Values from experiment

[lab-measured] (NH4)2SO4 (mascagnite): unit cell = b = 10.563 Å, c = 5.954 Å
[lab-measured] Y2Ru3Ge5 (U2Co3Si5 type): unit cell = a = 9.808 Å, b = 12.43 Å, c = 5.735 Å
[lab-measured] P (orthorhombic, 293 K): unit cell = a = 3.317 Å, b = 4.389 Å, c = 10.522 Å
[lab-measured] BaSnO3 (cubic): unit cell = a = 4.116 Å
[lab-measured] Pr10O18 (triclinic, fluorite-related subcell): unit cell = a = 5.482 Å, b = 5.482 Å, c = 5.482 Å
[lab-measured] TbNi4B (P6/mmm, 298 K): unit cell = a = 4.992 Å
[lab-measured] FeNb3Se10: unit cell = a = 9.213 Å
[lab-measured] Er6Co2Ga (Ho6Co2Ga type): unit cell = a = 9.247 Å, b = 9.373 Å, c = 9.781 Å